Experimental results

Researchers measured Na2HPO4(H2O)7 (monoclinic, 298 K) and found that its formation enthalpy is -3820 kJ/mol.

When MgBr2 (P-3m1, CdI2 type) is measured, the formation enthalpy is -524 kJ/mol.